PbSe (approximate) | experimental | band gap 0.27 eV
AgInSe2 (I-42d, chalcopyrite) | experimental | band gap 1.23 eV
Si (approximate) | experimental | band gap 1.15 eV
Cs4CuSb2Cl12 (layered double perovskite, nearly direct) | experimental | band gap 1.0 eV
InP (298 K) | experimental | band gap 1.34 eV
H2La2Ti3O10 (powder) | experimental | band gap 3.54 eV
Hg2Nb2O7 (n-type electrode) | experimental | band gap 1.8 eV
SiC (β) | experimental | band gap 2.2 eV
InP (intrinsic, 300 K) | experimental | band gap 1.27 eV
Ag3AsS3 (R3c, proustite, indirect, E perpendicular to c, in the basal plane, 298 K) | experimental | band gap 2.07 eV
GaSe | experimental | band gap 2.1 eV
ZnO (P63mc, wurtzite, 298 K) | experimental | band gap 3.37 eV
In0.52Al0.48As (film, low-temperature MBE-grown) | experimental | band gap 1.45 eV
C (diamond, approximate value) | experimental | band gap 5.39 eV
WS2 | experimental | band gap 1.35 eV
Tl2CdGeSe4 (tetragonal) | experimental | band gap 1.71 eV